Experimental results

[experimental] SiC (ceramic, sintered, 298 K): heat capacity = 28 J/(mol K)
[experimental] MgCO3 (magnesite, 273 K): heat capacity = 73 J/(mol K)